Laboratory data

As measured, Li6PS5Cl (argyrodite, for Li) is found to have an activation energy of ionic conduction of 0.38 eV.
As measured, KCl (Fm-3m, NaCl structure, anion part of two-term fit, for Cl) is found to have an activation energy of ionic conduction of 2.2 eV.
Rb4Cu16I7Cl13 (P4132, α, approximate, for Cu) was studied experimentally, and its activation energy of ionic conduction equals 0.1 eV.
Li4SiO4 (for Li) was studied experimentally, and its activation energy of ionic conduction equals 0.74 eV.